- Cs (cubic, 78 K): elastic constant C11 (experimental) 2.47 GPa
- Ir: elastic constant C11 (experimental) 609 GPa
- AlSb (F-43m, zinc blende, 296 K): elastic constant C11 (experimental) 88.34 GPa
- Li (cubic, adiabatic, 298 K): elastic constant C11 (experimental) 13.5 GPa
- (ZrO2)0.92(Y2O3)0.08 (cubic, doped with 8% Y2O3, taken as mol%): elastic constant C11 (experimental) 394 GPa
- Cu (Fm-3m, A1, adiabatic, 298 K): elastic constant C11 (experimental) 168.1 GPa
- Sb (trigonal, 295 K): elastic constant C11 (experimental) 101.3 GPa
- MgAl2O4 (Fd-3m, spinel, adiabatic, natural crystal disordered by heating, 23% inversion, 298 K): elastic constant C11 (experimental) 282.1 GPa